Reported measurements

SiO2 (α, 298 K) was studied experimentally, and its elastic constant C13 equals 12.6 GPa.
As measured, ZrSiO4 (tetragonal, 298 K) is found to have an elastic constant C13 of 154.2 GPa.
SiO2 (β-quartz, 853 K) was studied experimentally, and its elastic constant C13 equals 32.8 GPa.
As measured, MgF2 (P42/mnm, sellaite) is found to have an elastic constant C13 of 62.9 GPa.
(PbMg0.3333Nb0.6667O3)0.67(PbTiO3)0.33 (poled, small signal) was studied experimentally, and its elastic constant C13 equals 102 GPa.
Si3N4 (ceramic, β, single-crystal constants from X-ray elastic constants via Kröner model, pressureless sintered) was studied experimentally, and its elastic constant C13 equals 145 GPa.
As measured, Al2SiO5 (sillimanite) is found to have an elastic constant C13 of 83.4 GPa.
As measured, PbTiO3 is found to have an elastic constant C13 of 99 GPa.
AlN (P63mc, wurtzite, 300 K) was studied experimentally, and its elastic constant C13 equals 100 GPa.
GaN (P63mc, wurtzite, bulk) was studied experimentally, and its elastic constant C13 equals 106 GPa.
Fe2SiO4 (fayalite (olivine), adiabatic, recommended from several dynamic techniques, 298 K) was studied experimentally, and its elastic constant C13 equals 92 GPa.
K0.8Na0.2NbO3 (orthorhombic, [001]c-poled multidomain, constant field) was studied experimentally, and its elastic constant C13 equals 62 GPa.